Experiment gives InN (along c, 300 K) a linear thermal expansion coefficient of 2.95 10⁻⁶/K.
Experiments find that SrTi0.05Fe0.95O3 (oxygen-deficient (3-delta), approximate temperature range, 773 to 1073 K) has a linear thermal expansion coefficient of 22 10⁻⁶/K.
Experiment gives Ni (approximate mean, ordinary or slightly elevated temperatures) a linear thermal expansion coefficient of 13 10⁻⁶/K.
Experiments find that BaBiBO4 (polycrystal, crystallized glass sample) has a linear thermal expansion coefficient of 11 10⁻⁶/K.